Reported measurements

Experiments find that U (0 K) has a cohesive energy of 5.41 eV per atom.
Experiments find that Eu (heat of sublimation at 298 K, 298 K) has a cohesive energy of 1.85 eV per atom.
Experiments find that F (monoclinic) has a cohesive energy of 0.84 eV per atom.
Experiments find that C (Fd-3m, diamond, corrected for zero-point energy) has a cohesive energy of 7.62 eV per atom.